Laboratory data

CuSe (klockmannite, red light, polished section, along c) by measurement -> reflectance 24 %
SnO2 (P42/mnm, at 600 nm, cassiterite, minimum) by measurement -> reflectance 11 %
Bi (at 470 nm, native bismuth) by measurement -> reflectance 62.5 %
Si (at 1060 nm, typical value, 298 K) by measurement -> reflectance 33 %
UO2 (uraninite, rounded value) by measurement -> reflectance 17 %
Cu3AsS4 (at 625 nm, enargite, unpolarised, mean over many grains, natural mineral) by measurement -> reflectance 26.4 %
Co (at 1600 nm) by measurement -> reflectance 81 %
PbSO4 (at 22000 nm, anglesite, least principal value) by measurement -> reflectance 8.84 %